Experimental results

Researchers measured Ru (hexagonal, 298 K) and found that its elastic constant C12 is 188 GPa.
When SiC (hexagonal) is measured, the elastic constant C12 is 95 GPa.
When Fe (300 K) is measured, the elastic constant C12 is 136 GPa.
Researchers measured SiO2 (α-quartz) and found that its elastic constant C12 is 7 GPa.
Researchers measured Tl2Cd2(SO4)3 and found that its elastic constant C12 is 31 GPa.
Researchers measured Ni (298 K) and found that its elastic constant C12 is 152 GPa.
When Ag (fcc, 298 K) is measured, the elastic constant C12 is 90 GPa.
Researchers measured Ni (Fm-3m, fcc, adiabatic, 300 K) and found that its elastic constant C12 is 150 GPa.
Researchers measured CaSO4 (anhydrite) and found that its elastic constant C12 is 16 GPa.
When Na (adiabatic, 298 K) is measured, the elastic constant C12 is 6.2 GPa.
When Fe (298 K) is measured, the elastic constant C12 is 140 GPa.
When GaP (F-43m, zinc blende, 300 K) is measured, the elastic constant C12 is 62 GPa.
Researchers measured TiO2 (rutile) and found that its elastic constant C12 is 181 GPa.
When Al68.7Pd21.7Mn9.6 (icosahedral quasicrystal) is measured, the elastic constant C12 is 85 GPa.
When RbF (Fm-3m, NaCl type, adiabatic, 300 K) is measured, the elastic constant C12 is 14 GPa.
When Cr (Im-3m, bcc, adiabatic, 77 K) is measured, the elastic constant C12 is 90 GPa.
Researchers measured TlBr0.5I0.5 (cubic, 298 K) and found that its elastic constant C12 is 14 GPa.
Researchers measured Al2O3 (sapphire, 298 K) and found that its elastic constant C12 is 167 GPa.
When NaNO2 (294 K) is measured, the elastic constant C12 is 12 GPa.
Researchers measured AlN (P63mc, wurtzite, 300 K) and found that its elastic constant C12 is 140 GPa.
Researchers measured V (cubic, 298 K) and found that its elastic constant C12 is 120 GPa.
When RbGa(SO4)2(H2O)12 (alum) is measured, the elastic constant C12 is 10 GPa.
Researchers measured SrO (Fm-3m, NaCl type, 298 K) and found that its elastic constant C12 is 45 GPa.
When HoNi2B2C (I4/mmm, 77 K) is measured, the elastic constant C12 is 165 GPa.
When C (P63/mmc, graphite, highly ordered pyrolytic graphite, in air, 298 K) is measured, the elastic constant C12 is 180 GPa.
Researchers measured CdS (P63mc, wurtzite, 300 K) and found that its elastic constant C12 is 58 GPa.
When KBr (293 K) is measured, the elastic constant C12 is 5.5 GPa.
When K (extrapolated to 0 K, 0 K) is measured, the elastic constant C12 is 3.4 GPa.
When Mo3Si (large uncertainty, ±60 GPa) is measured, the elastic constant C12 is 80 GPa.
When Sb (trigonal, 298 K) is measured, the elastic constant C12 is 31 GPa.
When Fe0.95O (wustite) is measured, the elastic constant C12 is 122 GPa.
When CuBr is measured, the elastic constant C12 is 35 GPa.